Values from experiment

formula	melting point (experimental) [°C]
CaAl12O19 (incongruent, to corundum and liquid)	1830
Ca(NO3)2(H2O)4	42.7
Y3Al5O12	1950
B	2100
BaB2O4	1105
SbCl4SbF6 (ionic, SbCl4+ SbF6-)	68
CsMnBr3 (congruent)	554
SiCl3(NCS)	-75
Co2As	958
Zn (cph)	419.5
Na3CrCl6	613
Ag3SbS3 (R3c, pyrargyrite)	473